Values from experiment

- Cu3SbS4 (famatinite, natural mineral, 298 K): density (experimental) 4.687 g/cm³
- BaCe(CO3)2F (huanghoite): density (experimental) 4.59 g/cm³
- Se (monoclinic): density (experimental) 4.46 g/cm³
- NH4MgPO4(H2O)6 (struvite): density (experimental) 1.72 g/cm³
- CaHPO4(H2O)2 (brushite): density (experimental) 2.31 g/cm³
- Cd4SiS6 (monoclinic): density (experimental) 4.41 g/cm³
- ZrO2: density (experimental) 5.827 g/cm³
- SiO2 (P41212, α-cristobalite, calculated from cell): density (experimental) 2.318 g/cm³
- Ca3N2 (cubic): density (experimental) 2.54 g/cm³
- NH4B5O6(OH)4 (P21/c, larderellite): density (experimental) 1.887 g/cm³
- S (amorphous, specific gravity relative to water, 293 K): density (experimental) 2.046 g/cm³
- K2Pt(SeCN)4 (orthorhombic, 285.65 K): density (experimental) 3.378 g/cm³
- ZnSiO3 (amorphous, glass): density (experimental) 3.86 g/cm³
- B6Al0.185CN0.256 (orthorhombic, calculated from X-ray cell): density (experimental) 2.459 g/cm³
- Er5S7: density (experimental) 6.71 g/cm³
- Cu2GeS3 (α, tetragonal, experimental): density (experimental) 4.34 g/cm³
- Mg2B6O11(H2O)15 (kurnakovite): density (experimental) 1.8 g/cm³
- Lu2Si2O7 (Ce-doped): density (experimental) 6.23 g/cm³
- K: density (experimental) 0.88 g/cm³
- H2SeO3 (P212121, orthorhombic): density (experimental) 3.004 g/cm³
- PbO (litharge, 300 K): density (experimental) 9.334 g/cm³
- PbCl2: density (experimental) 5.9 g/cm³
- Zr (α): density (experimental) 6.5 g/cm³
- Fe (cubic, 293 K): density (experimental) 7.86 g/cm³